## GaAs (F-43m, zincblende)
Experimental results
refractive index: 3.2

## Zn2(AsO4)OH (at 589 nm, adamite, natural, rose, Mapimi, may contain Co, least principal value)
Experimental results
refractive index: 1.7

## (PbMg0.3333Nb0.6667O3)0.67(PbTiO3)0.33 (at 633 nm, poled along <111>, along c, 298 K)
Experimental results
refractive index: 2.6

## MgCO3 (R-3c, at 589 nm, magnesite, along c)
Experimental results
refractive index: 1.5

## H2O (at 589 nm, ordinary hexagonal ice, in the basal plane)
Experimental results
refractive index: 1.3

## Se (at 10000 nm, trigonal, constant over 9-23 um, along c)
Experimental results
refractive index: 3.6

## Mg (at 630 nm, massive metal)
Experimental results
refractive index: 0.4

## NaHSO3 (at 589 nm, monoclinic)
Experimental results
refractive index: 1.5